[measured] NaAlSi3O8 (low albite, triclinic; x2 parallel to b, x1 perpendicular to b and c): elastic constant C45 = -2.4 GPa